Reported measurements

Q: What volume thermal expansion coefficient has been measured for Hg (solid, 233.65 K)?
A: 171 10⁻⁶/K.

Task: give the experimental result for NaF (mean over range printed as 0-79 C).
Answer: volume thermal expansion coefficient 98 10⁻⁶/K

Q: What volume thermal expansion coefficient has been measured for I (orthorhombic, 273 to 387 K)?
A: 281 10⁻⁶/K.

Q: What volume thermal expansion coefficient has been measured for PbS (average from room temperature to melting point)?
A: 48 10⁻⁶/K.